## Na2SiO3(H2O)9 (orthorhombic)
Lab-measured results
unit cell: a = 11.74 Å, b = 17.03 Å, c = 11.6 Å

## NdMnO2.96 (orthorhombic perovskite, quenched from 1400 C in air)
Lab-measured results
unit cell: a = 5.408 Å, b = 5.788 Å, c = 7.555 Å

## Cr
Lab-measured results
unit cell: a = 2.89 Å

## Pb2(TeO3)(SO4) (adanite, monoclinic)
Lab-measured results
unit cell: c = 9.327 Å

## GeNb3 (Pm-3n, A15)
Lab-measured results
unit cell: a = 5.174 Å

## In (tetragonal)
Lab-measured results
unit cell: a = 3.26 Å, c = 4.96 Å

## EuC2 (Fm-3m, β, cubic KCN type, high-temperature phase)
Lab-measured results
unit cell: a = 5.961 Å

## Na2B4O7 (triclinic)
Lab-measured results
unit cell: b = 10.506 Å, c = 6.572 Å

## KTbP4O12 (α)
Lab-measured results
unit cell: a = 7.23 Å, b = 8.35 Å, c = 7.92 Å

## HI (face-centred tetragonal, face-centred tetragonal cell, 100 K)
Lab-measured results
unit cell: a = 6.1 Å

## Ti3Hg (Pm-3n, Cr3Si type)
Lab-measured results
unit cell: a = 5.188 Å

## Bi6O7FCl3
Lab-measured results
unit cell: a = 20.105 Å, b = 3.892 Å, c = 15.432 Å

## NaClO4 (F-43m, cubic (H0_5), high-temperature phase, stable above 308 C)
Lab-measured results
unit cell: a = 7.08 Å

## RbAlF4 (H0_8)
Lab-measured results
unit cell: a = 3.63 Å, c = 6.27 Å

## BaMo6S8 (triclinic, 10 K)
Lab-measured results
unit cell: a = 6.572 Å, b = 6.691 Å, c = 6.651 Å

## Ba8Al16Ge30 (clathrate type I, grown by Czochralski pulling, 298 K)
Lab-measured results
unit cell: a = 10.84 Å

## Mg6Al2(CO3)(OH)16(H2O)4 (manasseite)
Lab-measured results
unit cell: a = 6.13 Å, c = 15.37 Å

## NaSmGeO4 (olivine-like)
Lab-measured results
unit cell: a = 5.27 Å, b = 11.7 Å, c = 6.5 Å

## Tl2Ba2CuO6 (2201)
Lab-measured results
unit cell: a = 5.46 Å, b = 5.47 Å, c = 23.23 Å

## Cu2S (orthorhombic)
Lab-measured results
unit cell: a = 11.849 Å, b = 27.33 Å, c = 13.497 Å

## Te
Lab-measured results
unit cell: a = 4.44 Å, c = 5.91 Å

## MnCoSi (TiNiSi type, 298 K)
Lab-measured results
unit cell: a = 5.882 Å, b = 3.695 Å, c = 6.87 Å

## Co21Zr2B6 (Fm-3m, Cr23C6 type (tau))
Lab-measured results
unit cell: a = 10.582 Å

## Mg2Al3(AlSi5O18) (cordierite)
Lab-measured results
unit cell: a = 17.088 Å, b = 9.734 Å, c = 9.359 Å

## ReO3 (Pm-3m, ReO3 type)
Lab-measured results
unit cell: a = 3.752 Å

## CdNd2Se4 (I-43d, Th3P4 type)
Lab-measured results
unit cell: a = 8.93 Å

## RbDyO2 (R-3m, α-NaFeO2 type)
Lab-measured results
unit cell: a = 3.48 Å, c = 19.4 Å

## Pb(Mg0.5Te0.5)O3 (Fm-3m, (NH4)3FeF6 type)
Lab-measured results
unit cell: a = 7.99 Å

## La2O3 (hexagonal)
Lab-measured results
unit cell: a = 3.938 Å, c = 6.136 Å

## Y4Si2O7N2
Lab-measured results
unit cell: a = 7.59 Å, b = 10.44 Å, c = 10.89 Å

## Li3ZnGe (δ, hexagonal)
Lab-measured results
unit cell: a = 4.365 Å, c = 8.167 Å

## LaGaO3 (orthorhombic perovskite, Pbnm)
Lab-measured results
unit cell: a = 5.526 Å, b = 5.473 Å, c = 7.767 Å